Experimental results

Task: give the experimental result for FeRh (bcc, becomes ferromagnetic on heating).
Answer: magnetic order antiferromagnetic

Task: give the experimental result for Fe2C (epsilon carbide, hcp).
Answer: magnetic order ferromagnetic

Task: give the experimental result for LaMnO3 (small Mn4+ content, up to about 5%).
Answer: magnetic order antiferromagnetic

Q: What magnetic order has been measured for Eu (helical)?
A: antiferromagnetic.